Laboratory data

composition	transition pressure (experimental) [GPa]
PbSe (Fm-3m, NaCl type, to CsCl type)	16
Li (Fm-3m, fcc, approximate; to complex bcc with 16 atoms per cell, via intermediate rhombohedral phase)	39
Cs (Fm-3m, fcc, to tetragonal Cs IV, approximate)	4.3
Fe (Im-3m, α, to ε-Fe, equilibrium, 298 K)	11.8